By experiment, one obtains for Ge (amorphous, ion-implanted amorphous layer, at B concentration 3e19 cm-3, for B, 723 K) a diffusion coefficient of 5.6e-16 cm²/s.

Measurements on PbTe (tracer, Pb saturated, for Pb, 973 K) yield a diffusion coefficient of 3.6e-11 cm²/s.

By experiment, one obtains for Nb2O5 (for Li, 298 K) a diffusion coefficient of 6e-10 cm²/s.

By experiment, one obtains for V (for H, 773 K) a diffusion coefficient of 0.00015 cm²/s.